Measured properties

By experiment, one obtains for Be2C (298 to 1073 K) a linear thermal expansion coefficient of 10.4 10⁻⁶/K.
Measurements on Hf (1300 K) yield a linear thermal expansion coefficient of 8.4 10⁻⁶/K.
Measurements on La0.95Sr0.05Cr0.85Mg0.1V0.05O3 (ceramic) yield a linear thermal expansion coefficient of 9.22 10⁻⁶/K.
Measurements on AlN (ceramic, 98% AlN ceramic) yield a linear thermal expansion coefficient of 4.6 10⁻⁶/K.